{"formula": "AuGa2 (Fm-3m, fluorite, from measured Tc, assuming mu* = 0.1, McMillan)", "source": "experimental", "electron–phonon coupling constant": 0.442}
{"formula": "Nb0.062Mo0.251Re0.202Ru0.374Rh0.110 (hcp)", "source": "experimental", "electron–phonon coupling constant": 0.64}
{"formula": "Ru (McMillan)", "source": "experimental", "electron–phonon coupling constant": 0.38}
{"formula": "V3Ga", "source": "experimental", "electron–phonon coupling constant": 0.83}